Values from experiment

According to lab measurements, CuInTe2 (I-42d, chalcopyrite, 293 to 473 K) has a linear thermal expansion coefficient of 8.2 10⁻⁶/K. According to lab measurements, BeO (ceramic, sintered, 99.5% purity) has a linear thermal expansion coefficient of 6.4 10⁻⁶/K. In the laboratory, C (graphite, annealed, highly oriented pyrolytic graphite, along c) shows a linear thermal expansion coefficient of 24 10⁻⁶/K. In the laboratory, Al2O3 (in the basal plane, 273 to 1500 K) shows a linear thermal expansion coefficient of 8.1 10⁻⁶/K. According to lab measurements, CaF2 (cubic, 293 to 1273 K) has a linear thermal expansion coefficient of 26 10⁻⁶/K. According to lab measurements, Fe3C (along c, 86 to 303 K) has a linear thermal expansion coefficient of 11 10⁻⁶/K. In the laboratory, Tb (α, along a, 298 K) shows a linear thermal expansion coefficient of 9.3 10⁻⁶/K. In the laboratory, Be (800 K) shows a linear thermal expansion coefficient of 19 10⁻⁶/K. In the laboratory, Te (trigonal, along c) shows a linear thermal expansion coefficient of -2.5 10⁻⁶/K. According to lab measurements, Ir (powder, 1138 K) has a linear thermal expansion coefficient of 8.9 10⁻⁶/K. In the laboratory, SiC (amorphous, film) shows a linear thermal expansion coefficient of 4 10⁻⁶/K. In the laboratory, KCl (300 K) shows a linear thermal expansion coefficient of 39 10⁻⁶/K. In the laboratory, V3Si (1093 to 1343 K) shows a linear thermal expansion coefficient of 14 10⁻⁶/K. According to lab measurements, PuO2 (298 to 1273 K) has a linear thermal expansion coefficient of 9.7 10⁻⁶/K. According to lab measurements, Mn0.94Fe0.06NiGe (average, giant negative expansion range with first-order transitions, 231 to 338 K) has a linear thermal expansion coefficient of -61 10⁻⁶/K. In the laboratory, Al (mean from 70 F, 294 to 478 K) shows a linear thermal expansion coefficient of 24 10⁻⁶/K. According to lab measurements, Mg2SiO4 (Pnma, olivine, 293 to 1773 K) has a linear thermal expansion coefficient of 11 10⁻⁶/K. According to lab measurements, AlN (ceramic, substrate material) has a linear thermal expansion coefficient of 4 10⁻⁶/K. In the laboratory, Mg2Si2O6 (protoenstatite, mean above 1087 °C, along c) shows a linear thermal expansion coefficient of 24 10⁻⁶/K. In the laboratory, Al (773 K) shows a linear thermal expansion coefficient of 32 10⁻⁶/K. In the laboratory, CuAlTe2 (I-42d, powder, chalcopyrite, along a, 298 K) shows a linear thermal expansion coefficient of 11 10⁻⁶/K. According to lab measurements, SiO2 (amorphous, film, CVD from SiCl2H2 + N2O at 900 C) has a linear thermal expansion coefficient of 0.64 10⁻⁶/K. According to lab measurements, Ag (polycrystal, >99% pure, annealed, 298 K) has a linear thermal expansion coefficient of 19 10⁻⁶/K. According to lab measurements, Cu (mean linear, 273 to 373 K) has a linear thermal expansion coefficient of 17 10⁻⁶/K.